By experiment, one obtains for AlTaO4 (Pbcn, alumotantite) a density of 7.47 g/cm³.
Measurements on CaAl2Si2O7(OH)2(H2O) (Cmcm, lawsonite) yield a density of 3 g/cm³.
By experiment, one obtains for Si3N4 a density of 3.14 g/cm³.
By experiment, one obtains for Hg(NO3)2(H2O)0.5 (given as specific gravity) a density of 4.39 g/cm³.
By experiment, one obtains for AlCl3 (C2/m, monoclinic, calculated from crystal structure) a density of 2.48 g/cm³.
By experiment, one obtains for Cu3Pb3TeP2O14 (polycrystal, trigonal, calculated from X-ray cell) a density of 6.668 g/cm³.
By experiment, one obtains for K4Fe(CN)6(H2O)3 (85 K) a density of 1.8988 g/cm³.
Measurements on BPO4 (I-4, high-cristobalite type) yield a density of 2.76 g/cm³.
By experiment, one obtains for NH3OHCl (P21/c) a density of 1.67 g/cm³.
By experiment, one obtains for FeS2 (Pnnm, marcasite, measured specific gravity) a density of 4.89 g/cm³.
By experiment, one obtains for CdO (amorphous, 293 K) a density of 6.95 g/cm³.
Measurements on Na0.2Ca0.8Al1.8Si2.2O8 (P-1, bytownite) yield a density of 2.72 g/cm³.
Measurements on SrCrO4 (monoclinic) yield a density of 3.84 g/cm³.
Measurements on SiO2 (cristobalite (cubic), form stable above 1470 C) yield a density of 2.2 g/cm³.
By experiment, one obtains for BeBr2 (printed as specific gravity) a density of 3.47 g/cm³.
Measurements on CaF2 (Eu-doped scintillator) yield a density of 3.17 g/cm³.